formula & method & electron mobility [m²/(V s)] \\
\hline
InAs (300 K) & experiment & 2.26 \\
C (P63/mmc, 2.2e+18 carriers per cm³, graphite, majority electrons, in the basal plane, Hall, 77 K) & experiment & 6.38 \\
CdS (intrinsic, 300 K) & experiment & 0.034 \\
AgCl (photoexcited carriers, impurity-limited, sample dependent, Hall, 4.2 K) & experiment & 2.8 \\
Ge (n-type, lowest L valleys, 77 K) & experiment & 3.9 \\
Cd3As2 (1.8e+18 carriers per cm³, Hall, 77 K) & experiment & 4.53 \\
InSb (77 K) & experiment & 70 \\
InSb (as high as, undoped, 298 K) & experiment & 8 \\
Si (pure, 300 K) & experiment & 0.135 \\
Pb0.78Sn0.22Te (n-type, doped with 0.8 at.% In, Hall, 77 K) & experiment & 1 \\
Bi0.95Sb0.05 (5.5e+18 carriers per cm³, 0.05 at% Te doped, single-ellipsoid tensor component mu11, along a, 80 K) & experiment & 4.3 \\
InSb (polycrystal, n-type, 473 K) & experiment & 3 \\
InP (lightly doped, 298 K) & experiment & 0.5 \\
InAs (film, LPE film, Pb gettered, 77 K) & experiment & 9.1 \\
Cd0.18Hg0.82Te (film, 4e+16 carriers per cm³, n-type, as-grown by MBE at 180 C, Hall, 300 K) & experiment & 1.7 \\
HgSe (F-43m, polycrystal, 2.6e+18 carriers per cm³, zincblende, Hall, 77 K) & experiment & 2.07 \\